Experimental results

Measurements on InP (F-43m, zinc blende, conduction band minimum at Gamma) yield an electron mass of 0.072 m_e.